ZrV2
Band gap: 0 eV

ZrSSe
Band gap: 1.46 eV